Values from experiment

By experiment, one obtains for Pd (Fm-3m, fcc, 295 K) a linear thermal expansion coefficient of 12 10⁻⁶/K. Measurements on Si3N4 (ceramic, typical engineering ceramic) yield a linear thermal expansion coefficient of 3 10⁻⁶/K. By experiment, one obtains for ZrSiO4 (ceramic, zircon, approximate mean value, 298 to 1673 K) a linear thermal expansion coefficient of 4.1 10⁻⁶/K. Measurements on HfO2 (polycrystal, monoclinic, 298 to 1573 K) yield a linear thermal expansion coefficient of 5.8 10⁻⁶/K.